| composition | elastic constant C14 [GPa], measured |
|---|---|
| SiO2 (trigonal) | 17 |
| Bi (301 K) | 7.23 |
| AlPO4 (berlinite, approximately constant field) | -12.7 |
| Ag3SbS3 (pyrargyrite) | -0.4 |
| SiO2 (low-temperature quartz, constant electric field, 298 K) | 18.25 |
| SiO2 (quartz) | -17.6 |
| SiO2 (P3121, α-quartz, constant electric field, 298 K) | 18.25 |
| Be2SiO4 (R-3, phenacite, 298 K) | 0.1 |
| Ga0.1Al0.9PO4 | -12.92 |
| SiO2 (α-quartz) | 17.3 |
| AlPO4 (trigonal, 298 K) | -12.71 |
| Al2O3 (R-3c, corundum, sign chosen positive, depends on axis convention) | 22 |
| SiO2 (quartz, adiabatic, 298 K) | 17 |
| LiTaO3 (constant field, 298 K) | -12 |
| CaMg(CO3)2 (R-3, dolomite) | -19.5 |
| CaCO3 (R-3c, calcite, 348 K) | -20.58 |
| Te (P3121, trigonal, adiabatic) | 12.3 |
| LiNbO3 (trigonal, 298 K) | 9 |
| TiSe2 (P-3m1, trigonal, uncertainty ±10 in same units) | 12 |